KAlSi3O8 (powder, microcline, bulk mineral average, from water-saturated powder) was studied experimentally, and its thermal conductivity equals 2.47 W/(m K).
Ag3AsS3 (R3c, proustite, along c, 300 K) was studied experimentally, and its thermal conductivity equals 0.113 W/(m K).
Ni (at 0 or 20 C, 293 K) was studied experimentally, and its thermal conductivity equals 84 W/(m K).
TiO2 (density 4.01 g/cm3, before irradiation) was studied experimentally, and its thermal conductivity equals 6.9 W/(m K).
As measured, MgAl2O4 (Fd-3m, ceramic, spinel, 7.7% porosity, 1200 K) is found to have a thermal conductivity of 5.3 W/(m K).
As measured, Bi2Te3 (300 K) is found to have a thermal conductivity of 2 W/(m K).
As measured, CaF2 (Fm-3m, fluorite, 298 K) is found to have a thermal conductivity of 10.1 W/(m K).
SiC (1373 K) was studied experimentally, and its thermal conductivity equals 13 W/(m K).
As measured, Al (at solidus, along solidification direction, 934 K) is found to have a thermal conductivity of 230 W/(m K).
As measured, Y2.85Yb0.15Al5O12 (Ia-3d, cubic, 5% Yb-doped) is found to have a thermal conductivity of 6.8 W/(m K).
As measured, Bi2Te3 (p-type) is found to have a thermal conductivity of 2.5 W/(m K).
Bi (rhombohedral, 273 K) was studied experimentally, and its thermal conductivity equals 8.2 W/(m K).
As measured, Co (400 K) is found to have a thermal conductivity of 85.4 W/(m K).
As measured, Al2O3 (ceramic, 99.5% alumina, about 200 C, 473 K) is found to have a thermal conductivity of 25 W/(m K).
Al2O3 (ceramic, typical value) was studied experimentally, and its thermal conductivity equals 33 W/(m K).
SiC (4H, semi-insulating, along c, 850 K) was studied experimentally, and its thermal conductivity equals 85 W/(m K).
As measured, Y1.94Yb0.06O3 (Ia-3, bixbyite, doped with 3% Yb, 303 K) is found to have a thermal conductivity of 7.7 W/(m K).
BN (polycrystal, pyrolytic, 4.4% porosity, in the basal plane, 300 K) was studied experimentally, and its thermal conductivity equals 390 W/(m K).
Er (194 K) was studied experimentally, and its thermal conductivity equals 14 W/(m K).
As measured, Bi2S3 (polycrystal, 4.8e+19 carriers per cm³, n-type, doped with 1.5 mol% PbBr2, contains nanoprecipitates, 298 K) is found to have a thermal conductivity of 0.793 W/(m K).
As measured, C (graphite, pyrolytic, along c, 300 K) is found to have a thermal conductivity of 5.7 W/(m K).
As measured, Fe (at STP) is found to have a thermal conductivity of 80.3 W/(m K).
Cu (film, electrodeposited coating) was studied experimentally, and its thermal conductivity equals 403 W/(m K).
As measured, NdTa3O9 (1073 K) is found to have a thermal conductivity of 2.7 W/(m K).